Laboratory data

compound	static permittivity (measured)
GaAs (F-43m, zincblende, at 70 GHz, 295 K)	13
YBa2SnO5.5 (perovskite, at 1 MHz)	10
Ba3MnTa2O9 (ceramic, at microwave frequency, sintered in air)	27
AlN (P63mc, wurtzite, in the basal plane)	8.3
BaTiO3 (tetragonal, [111]-poled multidomain, 10 um domains, constant stress, along [111], 298 K)	2240
As2S3 (along c, 298 K)	11
ZnO (in the basal plane)	9.3
Al(OH)3 (cliachite)	8.4
Bi0.5Pb0.5Gd0.025Fe0.475Ti0.5O3 (ceramic, tetragonal perovskite, at 100 kHz, 298 K)	130
BaHo0.5Ta0.5O3 (ceramic, microwave frequency)	34
KNbO3 (polycrystal, 298 K)	700
ZnS (film, evaporated film about 1 um thick, at 1 kHz)	8.5
LaBO3 (ceramic, microwave frequency)	12
ZrO2 (film, 12.5 nm ALD film in W/ZrO2/In2O3 stack, annealed in O2)	28
BaTiO3 (trigonal, approximate, below 1e8 Hz, 173 to 203 K)	500
Ta2O5 (approximate, capacitor material, 298 K)	25